Experimental results

Measurements on Sn (Fd-3m, α (grey, diamond)) yield an electron mobility of 3600 cm²/(V s).
Measurements on ZnO (film, Al-doped (2 wt% Al2O3), sputtered, 400 nm thick) yield an electron mobility of 20 cm²/(V s).
Measurements on InP (6.4e+17 carriers per cm³, n-type, Sn-doped, 300 K) yield an electron mobility of 2390 cm²/(V s).
Measurements on CuBr (F-43m) yield an electron mobility of 30 cm²/(V s).
Measurements on In2O3 (film, Sn-doped (ITO), sputtered, annealed in air, Hall) yield an electron mobility of 46 cm²/(V s).
Measurements on GaN (5e+18 carriers per cm³, n-type, free-standing HVPE substrate, Hall) yield an electron mobility of 170 cm²/(V s).
Measurements on ZnO (film, 6.2e+18 carriers per cm³, n-type, c-axis-oriented epitaxial film on sapphire, in the basal plane, Hall, 80 K) yield an electron mobility of 10.6 cm²/(V s).
Measurements on Ga2O3 (film, 1.3e+18 carriers per cm³, β, Si-doped, LPCVD heteroepitaxial on α-Al2O3, (-201) textured, defect-limited, Hall) yield an electron mobility of 42 cm²/(V s).
Measurements on InP (9e+14 carriers per cm³, n-type, Fe-doped, partly compensated, LEC-grown, Hall, 77 K) yield an electron mobility of 17944 cm²/(V s).
By experiment, one obtains for Bi2Te3 (2.5e+17 carriers per cm³, n-type, Te-doped, approximate, 4.2 K) an electron mobility of 200000 cm²/(V s).
By experiment, one obtains for GaN (5e+18 carriers per cm³, hexagonal, free-standing HVPE substrate, Hall) an electron mobility of 170 cm²/(V s).
Measurements on Si (intrinsic, approximate value, 300 K) yield an electron mobility of 1500 cm²/(V s).